CO (P63/mmc, β) | measured | unit cell a = 4.11 Å, c = 6.79 Å
NH4Br (P4/nmm, tetragonal, PH4I type, 202 K) | measured | unit cell a = 5.71 Å, c = 4.05 Å
EuSi2 (I41/amd, α-ThSi2 type) | measured | unit cell a = 4.3 Å, c = 13.66 Å
Ce3Cl(SiS4)2 (monoclinic) | measured | unit cell c = 10.97 Å